Measured properties

## Si (for interstitial Fe-substitutional B pair)
Lab-measured results
defect level above the valence band: 0.1 eV

## C (film, diamond, acceptor, CVD layer, lowered by heavy doping of about 1e20 cm-3, for B)
Lab-measured results
defect level above the valence band: 0.29 eV